RbBr (Fm-3m, NaCl type) | measured | melting point 683 °C
Mn11Si19 (incongruent) | measured | melting point 1150.2 °C
TiC0.79 (Fm-3m, B1 (NaCl type), congruent, at about 44 at.% C) | measured | melting point 3073 °C
ZnSe (hexagonal) | measured | melting point 1515 °C
Fe2Zr | measured | melting point 1630 °C
ZnGa2O4 (Fd-3m, spinel) | measured | melting point 1900 °C
CdSiP2 (I-42d, chalcopyrite) | measured | melting point 1133 °C
PrSn3 (Pm-3m, AuCu3 type) | measured | melting point 1155 °C
CsI (cubic, Tl-doped scintillator) | measured | melting point 621 °C
W2C (hexagonal close-packed) | measured | melting point 2850 °C
Ti0.85Hf0.15 (β (bcc), congruent minimum, assessed) | measured | melting point 1650 °C
Sn (white tin (tetragonal)) | measured | melting point 231.9 °C
Nb0.5Ta0.5 | measured | melting point 2760 °C
Pb7S2Br10 (hexagonal, incongruent) | measured | melting point 381 °C
As2O3 (arsenolite) | measured | melting point 274 °C
K3NbO4 | measured | melting point 950 °C